Laboratory data

According to lab measurements, Ti6O11 (298 K) has a standard entropy of 301.45 J/(mol K).